AlAs (F-43m, zinc blende, intrinsic or lightly doped, 300 K) | measured | electron mobility 294 cm²/(V s)
Au (from Hall constant and resistivity, Hall) | measured | electron mobility 36 cm²/(V s)